Reported measurements

composition, source, elastic constant C12 [GPa]
"Cu (Fm-3m, fcc)", lab-measured, 122
"V (cubic, 300 K)", lab-measured, 118.7
Fe, lab-measured, 133
SrF2, lab-measured, 44
Cd0.5Zn0.5Te (zincblende), lab-measured, 38
"Mg2GeO4 (olivine, 298 K)", lab-measured, 60
"FeCr2O4 (chromite, 298 K)", lab-measured, 143.7
"NaF (Fm-3m, rocksalt)", lab-measured, 24.2
LiF (4 K), lab-measured, 42.64
"MnO (manganosite, 298 K)", lab-measured, 114.9
"KBr (Fm-3m, NaCl structure, adiabatic, 77 K)", lab-measured, 5.6
"Ni (adiabatic, 293 K)", lab-measured, 152
Y3Ga5O12, lab-measured, 116
"Tl2Cd2(SO4)3 (P213, I (cubic))", lab-measured, 30.6
"Cu (average of literature values, 298 K)", lab-measured, 122.2
"LiCl (cubic, 295 K)", lab-measured, 23.1